compound & method & saturation moment per atom [μB] \\
\hline
BaFe12O19 & experiment & 0.613 \\
Pr0.65Sr0.25Ca0.1MnO3 (Pnma, polycrystal, orthorhombic perovskite, in fields up to 4 T, 4 K) & experiment & 0.788 \\
YCoFe3B & experiment & 1.02 \\
Co2VGa (Fm-3m, L2_1) & experiment & 0.487 \\
Co2TiSi (5 K) & experiment & 0.49 \\
ZnMnF6 (R-3, LiSbF6 type, 4.2 K) & experiment & 0.359 \\
CoFeMnNi (fcc, as-cast, not at 0 K) & experiment & 0.19 \\
Sr0.806La0.236Fe11.902O19 (P63/mmc, ceramic, M-type) & experiment & 0.626 \\
NiMnO3 (ilmenite, approximate, per formula unit) & experiment & 0.14 \\
Dy3Ni7B2 (P63/mmc, at 7 T, 4.2 K) & experiment & 2.12 \\
Sc2FeRh5B2 (P4/mbm, ordered Ti3Co5B2 type, maximum measured value) & experiment & 0.33 \\
Co (ε, hcp) & experiment & 1.716 \\
Ni (low-temperature saturation) & experiment & 0.616 \\
Ho3Fe5O12 (Ia-3d, garnet, spontaneous moment extrapolated to 0 K, 0 K) & experiment & 0.685 \\
La0.8Sr0.2CoO3 (polycrystal, approximate, at high field up to 7 T, 2 K) & experiment & 0.26 \\
Fe72Pt28 (atomically disordered, 4.2 K) & experiment & 2.13 \\